| composition | thermal conductivity [W/(m K)], lab-measured |
|---|---|
| AlF3 (film, cross-plane, 0.194-0.544 um film on sapphire) | 0.31 |
| Al2O3 (sapphire) | 40.81 |
| Cu0.686Zn0.314 (77 K) | 48 |
| Ge (973.2 K) | 17.5 |
| K0.01Sn0.99Se (polycrystal, p-type, perpendicular to pressing direction, 773 K) | 0.24 |
| Cu2O | 6.3 |
| SiO2 (amorphous, fused silica, 800 K) | 2.17 |
| Al (500 K) | 234.7 |
| U (orthorhombic, 293 K) | 26.8 |
| Co (298 K) | 101.7 |
| AgCl (fcc, 142 K) | 2.1661 |
| SiC (high purity, highest reported value, 298 K) | 490 |